Measured properties

Researchers measured GaAs (F-43m, zincblende, clamped, 298 K) and found that its static permittivity is 13.
Researchers measured Ba3ZnNb1.625Sb0.375O9 (ceramic, at microwave frequency) and found that its static permittivity is 33.2.